Laboratory data

composition, source, refractive index
"KNbO3 (at 532.1 nm, point group mm2, greatest principal value)", experimental, 2.3807
"As2S3 (amorphous, film, at 1550 nm, as-deposited, normal-incidence evaporation)", experimental, 2.29
"Si0.91H0.09 (amorphous, film, at 2480 nm, a-Si:H, glow discharge, 9 at.% H, approximate)", experimental, 3.55
"RbAuBr4 (at 589 nm, least principal value)", experimental, 1.968